Laboratory data

[measured] Na0.77CoO2 (powder, monoclinic): monoclinic angle β = 111 °
[measured] TcAl4 (WAl4 type): monoclinic angle β = 100 °
[measured] Co2Nb4PdSe12: monoclinic angle β = 111 °
[measured] YNbO4 (beta-fergusonite, monoclinic, C2/c setting): monoclinic angle β = 138 °
[measured] TaSe3 (monoclinic): monoclinic angle β = 106 °
[measured] (H3O)V(P2O7): monoclinic angle β = 106 °
[measured] TbIr3B2 (ErIr3B2 type): monoclinic angle β = 91 °
[measured] Na3In2(PO4)3 (monoclinic): monoclinic angle β = 114 °
[measured] CaSO4(H2O)2 (gypsum): monoclinic angle β = 114 °
[measured] Cs2CO3: monoclinic angle β = 96 °
[measured] MnSO4(H2O) (szmikite): monoclinic angle β = 116 °
[measured] W20O58 (powder, spark plasma sintered): monoclinic angle β = 85 °
[measured] (NH4)2In2Sn2Se8 (monoclinic): monoclinic angle β = 97 °
[measured] Ni2P2O7 (δ (IV)): monoclinic angle β = 97 °
[measured] FeSO4(H2O) (szomolnokite): monoclinic angle β = 119 °
[measured] Ca0.15Fe0.85SiO3 (clinopyroxene): monoclinic angle β = 107 °
[measured] ZnWO4 (MgWO4 type): monoclinic angle β = 90 °
[measured] Nb2O5 (H (alpha)): monoclinic angle β = 120 °
[measured] Pb(UO2)(TeO3)2 (moctezumite): monoclinic angle β = 94 °
[measured] Rb2Zn(H2O)6(SO4)2: monoclinic angle β = 106 °
[measured] SmLiO2 (powder, δ): monoclinic angle β = 103 °
[measured] Cs4Ge4Se10 (monoclinic): monoclinic angle β = 107 °
[measured] Ni3Sn4 (powder, Ni3Sn4 type): monoclinic angle β = 104 °
[measured] Pr40O72: monoclinic angle β = 100 °